Measured properties

By experiment, one obtains for SiO2 (β-cristobalite (low-temperature form, tetragonal), 293 K) a density of 2.32 g/cm³.

By experiment, one obtains for Pb5Sb8S17 (C2/c, plagionite) a density of 5.54 g/cm³.

Measurements on MoSi2 (ceramic, true density) yield a density of 6.2 g/cm³.

By experiment, one obtains for Se (amorphous, vitreous, 293 K) a density of 4.28 g/cm³.

Measurements on V4Al23 yield a density of 3.134 g/cm³.

Measurements on K3Ir(NO2)6 (Fm-3) yield a density of 3.297 g/cm³.

By experiment, one obtains for Ta6S a density of 15.21 g/cm³.

By experiment, one obtains for HoIn3S6 (Pbam, orthorhombic, directly measured density) a density of 4.73 g/cm³.

By experiment, one obtains for Sn (β, tetragonal, 293 K) a density of 7.2984 g/cm³.

By experiment, one obtains for C (graphite, ideal graphite) a density of 2.266 g/cm³.

By experiment, one obtains for Cs (bcc, 293 K) a density of 1.93 g/cm³.

Measurements on Al2O3 (R-3c, ceramic, α (corundum), 99.9% pure) yield a density of 3.99 g/cm³.

Measurements on As (α, grey) yield a density of 5.72 g/cm³.

Measurements on PbAlF3(OH)2 (P-1, artroeite) yield a density of 5.36 g/cm³.

Measurements on Al2O3 (polycrystal, α, FP fibre, typical value, printed as relative density) yield a density of 3.9 g/cm³.

By experiment, one obtains for HgS (F-43m, metacinnabar, measured density, natural mineral) a density of 7.65 g/cm³.

Measurements on Pb2P2S6 (monoclinic) yield a density of 4.814 g/cm³.

By experiment, one obtains for P (metallic (Hittorf), 288 K) a density of 2.34 g/cm³.

Measurements on As2Se3 (amorphous, 290 K) yield a density of 4.62 g/cm³.

By experiment, one obtains for Ce (printed as specific gravity) a density of 6.9 g/cm³.

Measurements on Mn3B4 (orthorhombic, theoretical density from lattice) yield a density of 5.98 g/cm³.

Measurements on Ag2Se (288 K) yield a density of 8.216 g/cm³.

Measurements on W (Im-3m, bcc, 293 K) yield a density of 19.2 g/cm³.

Measurements on Nd (contains 0.6% Si, 0.02% Fe) yield a density of 6.94 g/cm³.